Values from experiment

| composition | activation energy of diffusion [eV], experimental |
|---|---|
| Cu (impurity diffusion, for Ag) | 2 |
| Si (mean of several published measurements, for In) | 3.77 |
| Pb (for Au) | 0.41 |
| Ag (at 0.75-0.99 of melting point, for Au) | 2.06 |
| Si (concentration dependence not taken into account, for Tl, 1378 to 1633 K) | 3.9 |
| Ge (for Na, 973 to 1123 K) | 2.03 |
| TiC (for C) | 4.6 |
| CeO2 (Fm-3m, ceramic, fluorite, bulk Ce-Gd cation interdiffusion, Gd2O3 film/CeO2 couple, for Gd, 1259 to 1448 K) | 2.29 |
| SrTiO3 (for O, 1123 to 1773 K) | 0.97798 |
| CdSe (self-diffusion, Cd-saturated, for Cd, 823 to 1151 K) | 1.68 |
| Si (for Tl) | 3.8 |
| Nb (for O, 423 K) | 1.2 |